{"formula": "ScB2 (P6/mmm, AlB2 type, corrected value from low-temperature heat capacity, calorimetric)", "source": "lab-measured", "Debye temperature [K]": 790}
{"formula": "Sr", "source": "lab-measured", "Debye temperature [K]": 147}
{"formula": "Pb (Fm-3m, fcc, 0 K)", "source": "lab-measured", "Debye temperature [K]": 102}
{"formula": "Cu (polycrystal, diffraction)", "source": "lab-measured", "Debye temperature [K]": 306}